Measured properties

compound	Néel temperature (measured) [K]
TmFeO3	631
Sm0.5Ca0.5MnO3 (perovskite, charge/orbital ordering at 270 K)	170
RbFeCl3 (highest of three successive transitions)	2.5
KNiAsO4	19.5
(CuBr)Sr2Nb3O10 (P4/mmm, zero field, helical order)	7.5
Cu3Er(SeO3)2O2Cl (Pmmn, powder, francisite)	35
Ba2CoReO6 (perovskite)	40
NdFe3(BO3)4 (R32)	30
TlMnF4(H2O) (C2/c, magnetic ordering temperature)	8
Dy (α)	180.2
TbPO4 (I41/amd, zircon, upper of two magnetic transitions, second at 2.13 K)	2.28
SmMn2Si2 (I4/mmm, ThCr2Si2 type)	398
PrCrO3	237
NdCrO3 (perovskite)	224
TmFeO3 (distorted perovskite)	632
FeCl2 (metamagnet)	24
NiSO4	37.21
Mn3GaC	150
KMn0.465Ni0.535F3	171
RbMnF4(H2O)	8.5
CaMn7O12 (R-3, polycrystal, rhombohedral, upper of two magnetic transitions)	90
BiFeO3 (R3c, rhombohedrally distorted perovskite)	645
TiCl2	103.15
Cu0.5Zn0.5Fe2O4 (annealed in oxygen)	205
Sm3Ga5O12 (Ia-3d, garnet, one of two different samples)	0.921
DyBa2Cu3O6.9 (orthorhombic, rare-earth moment ordering, oxygen content approximate)	0.9
TbH2 (Fm-3m, β, CaF2 type)	17
CoCO3 (R-3c, calcite type)	18.1
Tm (P63/mmc, hcp)	56
FeTe2.10 (approximate)	85
Dy3Al5O12 (Ia-3d, garnet, from specific heat maximum)	2.49
UPb3 (Pm-3m, powder, AuCu3 type)	30